[experimental] HoMnO3 (hexagonal YMnO3 type): Néel temperature = 76 K
[experimental] YbRh2Si2: Néel temperature = 0.065 K
[experimental] VI2 (P-3m1, CdI2 type, paramagnetic to first antiferromagnetic phase; second antiferromagnetic phase below 14.4 K): Néel temperature = 16.3 K
[experimental] CoO (Fm-3m, rock salt, approximate, bulk): Néel temperature = 298 K
[experimental] Nd0.5Sr0.5MnO3 (perovskite, ferromagnetic to charge-ordered antiferromagnetic transition): Néel temperature = 150 K
[experimental] KCoF3: Néel temperature = 118 K
[experimental] Nd (ordering of hexagonal sites): Néel temperature = 19 K
[experimental] PrBa2Cu3O6.95 (Pr sublattice ordering): Néel temperature = 17 K
[experimental] (NH3)K3C60 (powder): Néel temperature = 40 K
[experimental] CsMnCl3(H2O)2: Néel temperature = 4.8 K
[experimental] Er3Al2 (metamagnetic below this temperature): Néel temperature = 9 K
[experimental] CuCl2: Néel temperature = 23.91 K